Experiments find that ZnTe (F-43m, zincblende, typical moderately doped material, 300 K) has an electron mobility of 340 cm²/(V s).